Laboratory data

By experiment, one obtains for Cr (adiabatic, 500 K) an elastic constant C12 of 76.2 GPa.
Measurements on Pb (adiabatic, 293 K) yield an elastic constant C12 of 42.29 GPa.
Measurements on Mg1.82Fe0.18SiO4 (olivine, 298 K) yield an elastic constant C12 of 67.9 GPa.
Measurements on Al (Fm-3m, fcc, adiabatic, 300 K) yield an elastic constant C12 of 60.35 GPa.